Values from experiment

[experimental] Y1.39Eu1.02Gd0.59Fe4AlO12 (film, garnet, epitaxial film, before and after anneal, 298 K): saturation magnetisation = 0.02 T
[experimental] CoPt (P4/mmm, L1_0): saturation magnetisation = 1 T
[experimental] Mn2Ru0.83Ga (film, L2_1, sputtered film on MgO (001), 300 K): saturation magnetisation = 0.072 T
[experimental] La2Co14B (powder, 300 K): saturation magnetisation = 0.74 T
[experimental] Fe0.942Si0.058 (polycrystal, textured sheet): saturation magnetisation = 2 T
[experimental] FeCoNi (equiatomic alloy): saturation magnetisation = 1.3 T
[experimental] Ni0.78Fe0.22 (fcc, 290 K): saturation magnetisation = 1 T
[experimental] Sr2FeMoO6 (tetragonal double perovskite, low temperature): saturation magnetisation = 0.34 T
[experimental] Ni80Fe20 (Fm-3m, fcc, 0 K): saturation magnetisation = 1.2 T
[experimental] Co (0 K): saturation magnetisation = 1.8 T
[experimental] Ni0.774Fe0.184Cr0.042 (nominal composition): saturation magnetisation = 0.8 T
[experimental] Sm1.2Lu1.8Fe5O12 (film, garnet): saturation magnetisation = 0.14 T